## GaAs ((001) face, with AlAs, GaAs's edge is higher)
Experimental results
size of the valence band offset: 0.56 eV